Measured properties

| composition | superconducting temperature [K], measured |
|---|---|
| Bi0.1PtSb0.9 | 2.05 |